Values from experiment

## NaAlSi3O8 (albite, for O, 713 to 1078 K)
Experimental results
activation energy of diffusion: 155 kJ/mol

## Pt (for H, 873 to 1173 K)
Experimental results
activation energy of diffusion: 24.7 kJ/mol

## SiO2 (amorphous, vitreous silica, molecular diffusion, D = D'T exp(-Q/RT), for O2)
Experimental results
activation energy of diffusion: 105 kJ/mol

## Fe (for C)
Experimental results
activation energy of diffusion: 80.3 kJ/mol